WO₃ is known to have a band gap of about 2.7 eV. The band gap of OsW is 0 eV, as it is metallic.